In the laboratory, PtSn2 (Fm-3m, fluorite type, for Sn-Sn) shows a bond length of 3.205 Å.

In the laboratory, ReI3 (longer of two metal-metal distances in Re3I9 cluster, for Re-Re) shows a bond length of 2.51 Å.

According to lab measurements, Al2SiO5 (kyanite, mean of six, octahedral Al(1) site, for Al-O) has a bond length of 1.907 Å.

In the laboratory, NiBr2(H2O)6 (for Ni-Br) shows a bond length of 2.6 Å.